Values from experiment

TiO2 (P42/mnm, rutile, along a, 299 to 1383 K) | measured | linear thermal expansion coefficient 8.3 10⁻⁶/K
Ni71Al21Fe8 (293 to 1273 K) | measured | linear thermal expansion coefficient 18 10⁻⁶/K
Pd | measured | linear thermal expansion coefficient 11 10⁻⁶/K
Fe (800 K) | measured | linear thermal expansion coefficient 17 10⁻⁶/K